ScCu2Al2 (orthorhombic) by measurement -> unit cell a = 8.46 Å, b = 8.86 Å, c = 4.65 Å
K6InP3 (triclinic) by measurement -> unit cell a = 8.88 Å, b = 8.94 Å, c = 9.95 Å
Ce (Im-3m, δ, bcc, 1041 K) by measurement -> unit cell a = 4.11 Å
Cu3Sn (D0_a) by measurement -> unit cell b = 4.32 Å
FeGa2O4 (Fd-3m, inverse spinel) by measurement -> unit cell a = 8.36 Å
RbFeS2 by measurement -> unit cell a = 7.22 Å, b = 11.7 Å, c = 5.42 Å
BiFe0.98Mn0.02O3 (R3c, film, sol-gel film on Pt, mixed with Pnma phase) by measurement -> unit cell a = 5.58 Å
Ag2CdGeS4 (orthorhombic, Pmn2_1) by measurement -> unit cell b = 6.87 Å